formula & method & resistivity [μΩ cm] \\
\hline
Pt (ideal, residual resistivity subtracted, 295 K) & experiment & 10.42 \\
W (cubic, purest metal, from measured resistivity-temperature coefficient product, 273 K) & experiment & 4.9 \\
Sn (77 K) & experiment & 2.1 \\
Al0.0090Mg0.9910 (350 K) & experiment & 7.2 \\